composition, source, refractive index
"MgF2 (at 579 nm, in the basal plane, 293 K)", experimental, 1.378
"RbH2PO4 (at 347.2 nm, along c, 298 K)", experimental, 1.4969
"Mg(PO3)2 (amorphous, at 546.06 nm, melt-quenched glass)", experimental, 1.4974
"K2Pt(NO2)2Br2(H2O) (at 589 nm, least principal value, 298 K)", experimental, 1.626
"Ge45Se55 (film, at 2750 nm)", experimental, 2.9
"Sb2O3 (at 589 nm, valentinite, along b)", experimental, 2.35
RbAl(SO4)2(H2O)12 (at 589 nm), experimental, 1.4566
"Ca2P2O7 (at 589 nm, in the basal plane)", experimental, 1.624